Experimental results

Ca2Si5N8 (monoclinic) by measurement -> unit cell a = 14.352 Å, b = 5.61 Å, c = 9.689 Å
Tl1.75Eu0.25Mo6Se6 (powder, hexagonal, nominal composition) by measurement -> unit cell a = 8.89 Å, c = 4.487 Å
BiVO4 (pucherite) by measurement -> unit cell a = 5.328 Å, b = 5.052 Å, c = 12.003 Å
Cu2CdSiTe4 (tetragonal) by measurement -> unit cell c = 11.771 Å
CaCuP2O7 (form I, alpha-Ca2P2O7 type) by measurement -> unit cell a = 5.21 Å, b = 8.057 Å, c = 12.344 Å
BaRu4Sb12 (Im-3, filled skutterudite) by measurement -> unit cell a = 9.315 Å
CdS (F-43m, zincblende) by measurement -> unit cell a = 5.818 Å
Ca4Al8Si16O48(H2O)14 (laumontite (leonhardite variety), partially dehydrated, 298 K) by measurement -> unit cell a = 14.75 Å, b = 13.07 Å, c = 7.6 Å
La1.9Pb0.1CuO4 (tetragonal, nominal O4, 298 K) by measurement -> unit cell a = 3.801 Å, c = 13.191 Å
GaN (2H) by measurement -> unit cell a = 3.19 Å, c = 5.18 Å
Al (fcc) by measurement -> unit cell a = 4.049 Å
Cs6Ga2P4 by measurement -> unit cell a = 11.173 Å, b = 8.661 Å, c = 18.939 Å
SrCO3 (aragonite type (strontianite), 299 K) by measurement -> unit cell a = 6.029 Å, b = 8.414 Å, c = 5.107 Å
GaPO4 (trigonal (quartz form), 747 K) by measurement -> unit cell a = 4.935 Å, c = 11.079 Å
CeVO4 (I41/amd, zircon) by measurement -> unit cell a = 7.399 Å, c = 6.496 Å
NiF2(H2O)4 by measurement -> unit cell b = 12.482 Å
Sn2F6 (Fm-3m, powder, γ, ordered ReO3 type, 497 K) by measurement -> unit cell a = 8.321 Å
CsDy(SO4)2 (monoclinic, B2 setting, unique axis c) by measurement -> unit cell a = 9.395 Å, b = 7.72 Å, c = 5.336 Å
TiO2 (brookite) by measurement -> unit cell a = 9.16 Å, b = 5.43 Å, c = 5.13 Å
Mg17Al12 (I-43m, α-Mn type (A12)) by measurement -> unit cell a = 10.52 Å
AuGa2 (Fm-3m, C1 (fluorite or antifluorite type)) by measurement -> unit cell a = 6.06 Å
BaPb0.75Bi0.25O3 (Pm-3m, cubic perovskite, 718 K) by measurement -> unit cell a = 4.311 Å
PbAlBO4 (sillimanite group) by measurement -> unit cell a = 8.021 Å, b = 6.921 Å, c = 5.713 Å
CaYb2S4 (MnY2S4 type) by measurement -> unit cell a = 12.69 Å, b = 13.01 Å, c = 3.83 Å